Values from experiment

In the laboratory, Ni3P (tetragonal) shows a melting point of 975 °C.

According to lab measurements, Rb3Cd2Cl7 (incongruent) has a melting point of 453 °C.

According to lab measurements, SCl2 has a melting point of -122 °C.

In the laboratory, NaAl11O17 shows a melting point of 1923 °C.

According to lab measurements, LiBr(H2O)2 has a melting point of 44 °C.

In the laboratory, K shows a melting point of 62.7 °C.

In the laboratory, YAlO3 shows a melting point of 1875 °C.

In the laboratory, N7P6Cl9 shows a melting point of 237.5 °C.